Measured properties

composition, source, Curie temperature [°C]
"Mn0.455Zn0.495Fe2.05O4 (Fd-3m, ceramic, spinel, commercial ferrite)", experimental, 110
Mn0.64Zn0.48Fe1.88O4.01, experimental, 81